Copper iodide (CuI) is a semiconductor with a band gap of approximately 3.0 eV.

Another example is CuBiS₂, with a band gap of approximately 1.65 eV.